CsH2PO4 by measurement -> ferroelectric Curie temperature 154 K
K0.946Li0.054TaO3 by measurement -> ferroelectric Curie temperature 70 K
RbLiSO4 by measurement -> ferroelectric Curie temperature 461 K
K0.95Li0.05Ta0.22Nb0.78O3 by measurement -> ferroelectric Curie temperature 560 K
KH2PO4 (tetragonal I-42d to orthorhombic Fdd2) by measurement -> ferroelectric Curie temperature 123 K
Sr3CuNb2O9 (ceramic, tetragonal) by measurement -> ferroelectric Curie temperature 663 K
Ca2B6O11(H2O)5 by measurement -> ferroelectric Curie temperature 266 K
LiNbO3 by measurement -> ferroelectric Curie temperature 1480 K
Pb4Y2TiWO12 (ceramic) by measurement -> ferroelectric Curie temperature 323 K
PbNb0.5Fe0.5O3 (ceramic) by measurement -> ferroelectric Curie temperature 369 K
KNbO3 (cubic to tetragonal) by measurement -> ferroelectric Curie temperature 693 K
BaTiO3 (cubic paraelectric to tetragonal ferroelectric transition) by measurement -> ferroelectric Curie temperature 393 K